[experimental] KNO3: Poisson's ratio = 0.32
[experimental] SiO2 (alpha quartz): Poisson's ratio = 0.084